[experimental] UPt3 (small-moment antiferromagnetic order): Néel temperature = 5 K
[experimental] GdCu: Néel temperature = 140 K
[experimental] EuNiSi3 (I4/mmm, polycrystal, ThCr2Si2 type, antiferromagnetic below this, then ferromagnetic below about 35 K): Néel temperature = 49 K
[experimental] Ba2CoReO6 (B-site ordered perovskite): Néel temperature = 40 K